| compound | transition pressure [GPa], measured |
|---|---|
| BeTe (ZnS type, to NaCl or NiAs type (coordination 4 to 6)) | 35 |
| Ce (Fm-3m, collapsed ccp, to oC4-Ce) | 5.1 |
| CaO (Fm-3m, rocksalt (B1), to B2 structure, 298 K) | 60 |
| Si (P63/mmc, hcp, to fcc, approximate) | 78 |
| ZnS (pressure calibration point, 298 K) | 16 |
| Cr2Ge2Te6 (onset of amorphous phase, from mixed R-3 and metastable phases) | 23 |
| CuAlO2 (R-3m, delafossite, onset, to unresolved structure) | 34 |
| TiO2 (P42/mnm, rutile, to high-pressure phase, under shock loading, single shot, along [110]) | 19 |
| Fe (α (bcc), to ε (hcp)) | 13 |
| In (I4/mmm, tI2 (In type), to oF4, 298 K) | 45 |
| ThSe (Fm-3m, NaCl type, to CsCl type (coordination 6 to 8)) | 15 |
| CuScO2 (film, delafossite, first transition, to unidentified high-pressure structure) | 13 |